formula & method & refractive index \\
\hline
LaF3 (at 546 nm) & experiment & 1.602 \\
K2Si4O9 (at 589 nm, least principal value) & experiment & 1.477 \\
Fe3(SO4)2(OH)5(H2O)2 (R3m, at 589 nm, carphosiderite, along c) & experiment & 1.728 \\
Co (at 488 nm, along c) & experiment & 1.85 \\
Os (at 670.2 nm) & experiment & 3.79 \\
LiNbO3 (at 632.8 nm, along c) & experiment & 2.2044 \\
BaCO3 (at 589 nm, witherite, middle principal value) & experiment & 1.676 \\
RbMnCl3 (P63/mmc, at 629 nm, hexagonal, in the basal plane) & experiment & 1.6879 \\
Si (Fd-3m, diamond, 300 K) & experiment & 3.42 \\
Ge (at 1600 nm) & experiment & 4.24 \\
ErPO4 (at 589 nm, in the basal plane) & experiment & 1.676 \\
LiTaO3 (at 633 nm, rhombohedral, 3m, in the basal plane) & experiment & 2.176 \\
Al2O3 (R-3c, at 2000 nm, sapphire) & experiment & 1.76 \\
Al2O3 (visible) & experiment & 1.75 \\
Ca1.7Na0.3Al1.7Si1.3O7 (at 589 nm, in the basal plane) & experiment & 1.644 \\
BaY2F8 (at 589 nm, middle principal value) & experiment & 1.5235 \\
Mn4Mg(AsO4)2(OH)4(H2O)4 (at 589 nm, akrochordite, greatest principal value) & experiment & 1.683 \\
BaPt(CN)4(H2O)4 (yellow, monoclinic, least principal value) & experiment & 1.6704 \\
CdF2 (at 589 nm) & experiment & 1.562 \\
C (Fd-3m, diamond, wavelength not stated; infrared window material) & experiment & 2.42 \\
Pb5(VO4)3Cl (at 589 nm, apatite, in the basal plane) & experiment & 2.416 \\
NaAlSi2O6(H2O) (at 589 nm, analcite, synthetic, hydrothermal, isotropic) & experiment & 1.488 \\
(NH4)2MnF5 (at 589 nm, least principal value) & experiment & 1.46 \\
NH4HCO3 (Pccn, at 589 nm, orthorhombic, middle principal value) & experiment & 1.5358 \\
CuGaSe2 (at 1000 nm, along c) & experiment & 2.8513 \\
Be3Al2Si6O18 (at 589 nm, beryl, natural emerald, Cr/V-bearing, in the basal plane) & experiment & 1.579 \\
KH2PO4 (at 579.065 nm, tetragonal, along c) & experiment & 1.4686 \\
LiNbO3 (at 700 nm, in the basal plane) & experiment & 2.2716 \\
ZnS (at 589 nm, uniaxial, along c) & experiment & 2.378 \\
Ge (at 3420 nm) & experiment & 4.033 \\
K3Li2Nb5O15 (at 1064 nm, tetragonal tungsten bronze, in the basal plane) & experiment & 2.208 \\
NaCN (Fm-3m, at 589 nm, B1) & experiment & 1.452 \\